Experimental results

formula	unit cell (experimental)
CrSi2 (hexagonal)	a = 4.42 Å
BaU2O7 (I41/amd, tetragonal)	a = 7.13 Å, c = 11.95 Å
Cu0.81Pd0.19 (tP28)	a = 3.71 Å
Sm1.4Ba1.6Cu3O7.19 (tetragonal 1-2-3)	a = 3.87 Å, c = 11.62 Å
Pa (I4/mmm, body-centred tetragonal)	a = 3.92 Å, c = 3.24 Å
Ti3Au (Pm-3n, A15)	a = 5.09 Å
PuH2.51 (fcc)	a = 5.34 Å
YBa2Cu3O6.35 (P4/mmm)	a = 3.86 Å, c = 11.79 Å
Er2O2S (P-3m1, La2O3 type)	a = 3.76 Å, c = 6.55 Å
Na2CoP1.5As0.5O7 (P42/mnm, powder, tetragonal, 293 K)	a = 7.76 Å, c = 10.38 Å
RhPS (pyrite-type derivative, 298 K)	a = 5.64 Å
Eu3S4 (I-43d, Th3P4 type)	a = 8.54 Å